Ba2SnS5 is known to have an energy gap of around 2.38 eV. Lanthanum sulfide (La2S3) exhibits an energy gap of 2.8 eV.